## Si ((111) face, epitaxial, 7-fold type A interface, with NiSi2)
Measured results
Schottky barrier for holes: 0.47 eV

## Si (p-type, etched surface, with Ni)
Measured results
Schottky barrier for holes: 0.51 eV